Laboratory data

formula, source, density [g/cm³]
LaF3 (111 K), experimental, 5.981
"S (Cmc21, polymeric S∞ (catena))", experimental, 2.01
S2N2(SbCl5)2 (I-42d), experimental, 2.64
"Na2Mg3Fe2Si8O22(OH)2 (C2/m, magnesioriebeckite)", experimental, 3.13
"Sn4P3 (R-3m, As3Sn4 type)", experimental, 5.87
"PbSe (Fm-3m, clausthalite)", experimental, 8.284
Fe5Zn21 (γ), experimental, 7.5
Ba(Nd0.5Ta0.5)O3 (perovskite-type), experimental, 7.377
"NaCaB5O6(OH)6(H2O)5 (ulexite, printed as specific gravity)", experimental, 1.96
"Cu2CoSnSe4 (tetragonal, X-ray density)", experimental, 5.6699
Cs (78 K), experimental, 1.98
"MgAl2O4 (Fd-3m, spinel, flux-grown, purplish red, from specific gravity, 298 K)", experimental, 3.58